Reported measurements

compound & method & superconducting temperature [K] \\
\hline
Bi2Sr2Ca2Cu3O10 (film, phase inferred from transition; film with excess Ca and Cu) & experiment & 110 \\
Nb3Sn (Pm-3n, film, A15, vapour-diffused coating on Nb cavity) & experiment & 18 \\
Sn (film, thin film) & experiment & 6 \\
In (polycrystal, transition midpoint, EPT-76 scale) & experiment & 3.4145 \\
Hg0.8Tl0.2Ba2Ca2Cu3O8 (ceramic, onset, as-synthesized) & experiment & 135 \\
Nb0.833Ge0.167 (Pm-3n, film, A15, onset) & experiment & 7 \\
Mo0.66Re0.34 & experiment & 11.8 \\
Sr0.17Bi2Se3 (nominal composition, quenched from 700 C) & experiment & 2.4 \\
Re & experiment & 1.699 \\
TaN (Fm-3m, film, B1) & experiment & 4.84 \\
Rh0.24Sc0.76 (composition approximate) & experiment & 0.92 \\
VN0.82 & experiment & 2.9 \\
YBa2Cu3O7 (film, approximate, c-axis film on LaAlO3 (001)) & experiment & 92 \\
Pd2Sn (C37) & experiment & 0.41 \\
Pb (bulk) & experiment & 7.2 \\
Cu30Zr70 (amorphous, metallic glass) & experiment & 2.78 \\
YBa2Cu3O7 & experiment & 89.7 \\
TaS2 (P63/mmc, 2H, onset) & experiment & 0.8 \\
Tl2Ba2CuO6 (Tl-2201) & experiment & 85 \\
Rb2KC60 (fcc, sample No. 1, a = 14.336 A) & experiment & 24.4 \\
Tl2Ba2CaCu2O8 (film, 2212, from MOCVD precursor) & experiment & 100 \\
YBa2Cu3O6.8 (film, approximate) & experiment & 85 \\
ZrNi2Ga (Heusler) & experiment & 2.83 \\
Ta33.5Sc11.055Cr22.445Hf11Zr11Ti11 (Im-3m, bcc, arc-melted, nominal composition) & experiment & 4.4 \\